SrO (3d5/2, for Sr) was studied experimentally, and its core-level binding energy equals 135.3 eV.
As measured, Ba0.9Mg0.1MnO3 (powder, 2H hexagonal perovskite, Mn 2p3/2, Mn(IV) component; minor secondary phases present, for Mn) is found to have a core-level binding energy of 642.3 eV.
Re (3p3/2, for Re) was studied experimentally, and its core-level binding energy equals 2367 eV.
As measured, KF (1s, for F) is found to have a core-level binding energy of 683.7 eV.
PbSO4 (4f7/2, for Pb) was studied experimentally, and its core-level binding energy equals 139.6 eV.
As measured, SnO (Sn 3d5/2, referenced to Au 4f5/2 at 87.0 eV, for Sn) is found to have a core-level binding energy of 485.9 eV.
SrTiO3 (film, 3p, 110 A film on p-GaAs, valence band maximum at 3.0 eV, for Ti, 298 K) was studied experimentally, and its core-level binding energy equals 38.2 eV.
In (film, 3d5/2, metallic In component in Pb-In alloy film, for In) was studied experimentally, and its core-level binding energy equals 443.8 eV.
Cu0.6Pd0.4 (3d3/2, for Pd) was studied experimentally, and its core-level binding energy equals 340.4 eV.
As measured, TiC (1s, relative to Fermi level, for C) is found to have a core-level binding energy of 281.7 eV.
As measured, NaBr (2p, for Na) is found to have a core-level binding energy of 30.8 eV.
As measured, Na3PO4 (1s, for Na) is found to have a core-level binding energy of 1071.1 eV.
As measured, Au (4d3/2, for Au) is found to have a core-level binding energy of 353.1 eV.
As measured, Ni(OH)2 (Ni 2p3/2, for Ni) is found to have a core-level binding energy of 855.6 eV.
As measured, Fe (2p3/2, for Fe) is found to have a core-level binding energy of 706.7 eV.
C (monolayer, graphene, C 1s, single-layer graphene on Si-terminated SiC(0001), charge transfer to substrate, for C) was studied experimentally, and its core-level binding energy equals 284.75 eV.
Al2O3 (film, 2s, oxide in AlOxNy film, for Al) was studied experimentally, and its core-level binding energy equals 120 eV.
As measured, Mg (2p3/2, relative to Fermi level, for Mg) is found to have a core-level binding energy of 49.2 eV.
As measured, V (2p3/2, for V) is found to have a core-level binding energy of 513.41 eV.
As measured, Cu2O (powder, Cu 2p3/2, for Cu) is found to have a core-level binding energy of 932.2 eV.
AlF1.7(OH)1.3(H2O)1 (powder, pyrochlore, Al 2p, charge reference C 1s 285 eV, for Al) was studied experimentally, and its core-level binding energy equals 75.8 eV.
As measured, Ti (2p1/2, for Ti) is found to have a core-level binding energy of 460.2 eV.
As measured, In (3p1/2, for In) is found to have a core-level binding energy of 703.3 eV.
Li2O (O 1s, for O) was studied experimentally, and its core-level binding energy equals 527.6 eV.